Values from experiment

[measured] Fe(OH)2 (CdI2 type, 298 K): formation enthalpy = -135.8 kcal/mol
[measured] CuP2 (298 K): formation enthalpy = -29 kcal/mol
[measured] PuC0.88 (298 K): formation enthalpy = -11.1 kcal/mol
[measured] CaSO4(H2O)0.5 (298 K): formation enthalpy = -376.13 kcal/mol
[measured] OsO4 (white, 298 K): formation enthalpy = -91.7 kcal/mol
[measured] Sc2(SO4)3 (298 K): formation enthalpy = -881 kcal/mol
[measured] GeO2 (amorphous, 298 K): formation enthalpy = -128.4 kcal/mol
[measured] HgO (montroydite, red form): formation enthalpy = -21.7 kcal/mol
[measured] NaCl(NH3)5: formation enthalpy = -192.3 kcal/mol
[measured] HgCl (298 K): formation enthalpy = -31.5 kcal/mol
[measured] RbOH (II, 298 K): formation enthalpy = -98.9 kcal/mol
[measured] Na2B4O7(H2O)10 (291 K): formation enthalpy = -1453.1 kcal/mol
[measured] CoF2 (298 K): formation enthalpy = -158 kcal/mol
[measured] Hg2I2 (yellow form): formation enthalpy = -29 kcal/mol
[measured] ZrCl2 (298 K): formation enthalpy = -124.3 kcal/mol
[measured] YbCl3 (298 K): formation enthalpy = -229.37 kcal/mol